Reported measurements

composition & method & formation enthalpy [kcal/mol] \\
\hline
Li2BeF4 (298 K) & experiment & -544.25 \\
BaH2 (298 K) & experiment & -40.9 \\
SrS (NaCl type) & experiment & -108.1 \\
Na2PtCl6 (298 K) & experiment & -280.9 \\
BaAl4 (298 K) & experiment & -28 \\
K2SO4 (β, 298 K) & experiment & -342.66 \\
Na2SO4 & experiment & -326.3 \\
H3BO3 (298 K) & experiment & -260.98 \\
Al2(SO4)3(H2O)18 (298 K) & experiment & -2120 \\
MgSO4(H2O)4 & experiment & -595.5 \\
KH (Fm-3m, rock-salt) & experiment & -14.1 \\
NiSO4(H2O)6 (α, tetragonal, 298 K) & experiment & -641.21 \\
MnCO3 (298 K) & experiment & -211 \\
TlCNS (298 K) & experiment & 6.8 \\
K2Al2Si6O16 (microcline, 298 K) & experiment & -1895.2 \\
GdCl3 (298 K) & experiment & -241 \\
RbBrO3 (298 K) & experiment & -81.32 \\
NiTi (298 K) & experiment & -15.9 \\
MnMoO4 (298 K) & experiment & -290.7 \\
Sb2S3 (amorphous, orange form, 298 K) & experiment & -35.2 \\
ThCl4(H2O)2 (298 K) & experiment & -436 \\
CaO (cubic) & experiment & -151.9 \\
TeO3 & experiment & -83.6 \\
BeF2 (298 K) & experiment & -241.2 \\
B2S3 (298 K) & experiment & -57.5 \\
Ba(BrO3)2(H2O) (298 K) & experiment & -252.1 \\
SiO2 (amorphous, 298 K) & experiment & -214.8 \\
NaI (relative to gaseous iodine, 298 K) & experiment & -76.7 \\
K2Si4O9 (crystalline, from the elements, 298 K) & experiment & -1035 \\
FeO & experiment & -66 \\
ThBr4(H2O)7 (298 K) & experiment & -753.7 \\
LiF (298 K) & experiment & -145.2 \\